Experimental results

In the laboratory, SiO (film, at 6000 nm) shows a refractive index of 1.7.